composition	bond length (lab-measured) [Å]
Dy (for Dy-Dy, 298 K)	3.51
BPO4 (I-4, for B-O)	1.44
Xe (fcc, low temperature, for Xe-Xe)	4.33
Ba(N3)2 (within azide ion, for N-N)	1.16
Hf (hcp, for Hf-Hf)	3.16
CuUO4 (shortest bond, in uranyl group, for U-O)	1.9
SiO2 (rutile type, the other two bonds of the octahedron, for Si-O)	1.808
CsNiF3 (normal-pressure form, M-F within face-sharing octahedra, for Ni-F)	2.013
ThTe (Pm-3m, CsCl type, for Th-Te)	3.31
PdF2 (cubic, distorted fluorite type, for Pd-F)	2.16
ZrO2 (P21/c, monoclinic (baddeleyite), shortest Zr-O distance, to threefold-coordinated O, for Zr-O)	2.04
ZnF2(Pb5(CrO4)3SiO4)2 (P-1, hemihedrite, Zn-F, two bonds, for Zn-F)	2.05
Ni2P2O7 (β, mean over all PO4 tetrahedra, for P-O)	1.51
Al8FeMg3Si6 (hP18, Al(3) site, for Al-Si)	2.53
ZrC (NaCl type, for Zr-C)	2.34
Ti(NO3)4 (P21/c, for Ti-O)	2.008
NiAs (P63/mmc, NiAs type, for Ni-As)	2.439
Y2O3 (for Y-O)	2.27
CuTe (CuTe type (oP4), for Cu-Te)	2.63
Fe2Si2O6 (Pbca, orthopyroxene, mean of six M1-O bonds, for Fe-O)	2.135
PCl5 (tetragonal, tetrahedral P site, for P-Cl)	1.97
Co1.1Mg0.9SiO4 (Pnma, olivine, mean Si-O distance, for Si-O, 297 K)	1.636
Gd2Cl3 (shared octahedron edges in chain, shortest Gd-Gd, for Gd-Gd)	3.371
FeS (low-temperature distorted NiAs type, shortest Fe-Fe, within pair of basal layers, below clustering transition, for Fe-Fe, along c)	2.94